{"formula": "Ba2MnGe2O7 (P-421m, melilite)", "source": "experimental", "Néel temperature [K]": 4}
{"formula": "ZnCr2O4 (approximate)", "source": "experimental", "Néel temperature [K]": 12}